{"formula": "FeTaO4 (P42/mnm, rutile)", "source": "experimental", "unit cell": "a = 4.67 Å, c = 3.04 Å"}
{"formula": "NpF4 (monoclinic)", "source": "experimental", "unit cell": "a = 12.69 Å, b = 10.64 Å, c = 8.33 Å"}
{"formula": "La2S3 (I-43d, D7_3)", "source": "experimental", "unit cell": "a = 8.71 Å"}
{"formula": "Ni3Sn2 (room-temperature orthorhombic, 298 K)", "source": "experimental", "unit cell": "a = 7.12 Å, b = 5.2 Å, c = 8.15 Å"}
{"formula": "Cu8GeSe6 (β, hexagonal, 350 K)", "source": "experimental", "unit cell": "a = 7.3 Å, c = 11.77 Å"}
{"formula": "TiO2 (I41/amd, anatase)", "source": "experimental", "unit cell": "a = 3.8 Å"}
{"formula": "CrHP2O7(H2O)7 (triclinic)", "source": "experimental", "unit cell": "a = 7.04 Å, b = 8.86 Å, c = 10.64 Å"}
{"formula": "CsAl(H2AsO4)2(HAsO4) (monoclinic)", "source": "experimental", "unit cell": "a = 4.63 Å, b = 14.67 Å, c = 15.15 Å"}
{"formula": "RbReO4 (I41/a, H0_4)", "source": "experimental", "unit cell": "a = 5.82 Å, c = 13.19 Å"}
{"formula": "Rb5I(I3)(BiI6)(H2O)2 (R-3m)", "source": "experimental", "unit cell": "a = 23.38 Å, c = 14.96 Å"}
{"formula": "Li3As (P63/mmc, D0_18)", "source": "experimental", "unit cell": "c = 7.88 Å"}
{"formula": "K2RbC60 (Fm-3m, fcc)", "source": "experimental", "unit cell": "a = 14.24 Å"}
{"formula": "GaAs (temperature approximate, 873 K)", "source": "experimental", "unit cell": "a = 5.68 Å"}
{"formula": "Tl3Rh(NO2)6 (J2_1 or related)", "source": "experimental", "unit cell": "a = 10.91 Å"}
{"formula": "U12O35 (orthorhombic)", "source": "experimental", "unit cell": "a = 6.91 Å, b = 3.92 Å, c = 4.12 Å"}
{"formula": "Al(OH)SO4(H2O)5 (jurbanite)", "source": "experimental", "unit cell": "a = 8.4 Å, b = 12.48 Å, c = 8.15 Å"}